Reported measurements

compound & method & volume thermal expansion coefficient [10⁻⁶/K] \\
\hline
Si (1400 K) & experiment & 13.2 \\
NaBr (194 to 273 K) & experiment & 119 \\
Mg2SiO4 (Pnma, forsterite, mean, relative to volume at 296 K, 296 to 1293 K) & experiment & 39.24 \\
H2O (P63/mmc, ice Ih, 273.15 K) & experiment & 160 \\
Fe2SiO4 (Fd-3m, γ, spinel, 298 to 673 K) & experiment & 23 \\
U (Cmcm, α, 273 to 573 K) & experiment & 47.1 \\
MgAl2O4 (Fd-3m, normal spinel, 293 to 873 K) & experiment & 24.9 \\
Al2O3 (R-3c, corundum, 1800 K) & experiment & 32.52 \\